Laboratory data

Tm (P63/mmc, α (hcp), mean over the 12 nearest neighbours, for Tm-Tm, 298 K) by measurement -> bond length 3.49 Å
SrHfO3 (Pm-3m, perovskite, for Sr-O) by measurement -> bond length 2.88 Å
Cr (α, for Cr-Cr) by measurement -> bond length 2.492 Å
LiF (for Li-F, 573 K) by measurement -> bond length 2.031 Å
ThAs (Fm-3m, NaCl type, for Th-As) by measurement -> bond length 2.98 Å
Ca2CrO4Cl (Pbcm, orthorhombic, longer of two Cr-O distances in distorted tetrahedron, for Cr-O) by measurement -> bond length 1.71 Å
Na2NpO4 (α, short neptunyl bond, for Np-O) by measurement -> bond length 1.89 Å
AgF (NaCl type, for Ag-F) by measurement -> bond length 2.46 Å
KCu(CN)2 (for Cu-N) by measurement -> bond length 2.05 Å
EuTe (Fm-3m, NaCl type (B1), for Eu-Te) by measurement -> bond length 3.292 Å
TcOF4 (shorter bridging Tc-F bond, for Tc-F) by measurement -> bond length 1.89 Å
Li2SiO3 (Cmc21, bridging O, for Si-O) by measurement -> bond length 1.68 Å
MoOPO4 (one short bond of distorted octahedron, for Mo-O) by measurement -> bond length 1.66 Å
CuS (covellite, Cu(1)-S(1) bond, for Cu-S, 298 K) by measurement -> bond length 2.19 Å
IrO2 (rutile type, four of the six M-X bonds, for Ir-O) by measurement -> bond length 1.998 Å
CoSi2 (Fm-3m, fluorite type, for Co-Si) by measurement -> bond length 2.32 Å
LaOCl (P4/nmm, PbFCl type, to the single fifth Cl, for La-Cl) by measurement -> bond length 3.14 Å
AlMg3Pt2 (Fd-3m, ordered NiTi2 type, for Pt-Al) by measurement -> bond length 2.599 Å
Sc3FeC4 (Sc(2) site, for Sc-C) by measurement -> bond length 2.3631 Å
ZnSe (F-43m, zincblende, from the lattice constant, for Zn-Se) by measurement -> bond length 2.448 Å
AgO (I41/a, powder, tetragonal, Ag(I), linear coordination, for Ag-O) by measurement -> bond length 2.18 Å
Li2Se (for Li-Se) by measurement -> bond length 2.59 Å
FeS (P-62c, troilite, for Fe-S) by measurement -> bond length 2.359 Å
Pu (δ', for Pu-Pu) by measurement -> bond length 3.249 Å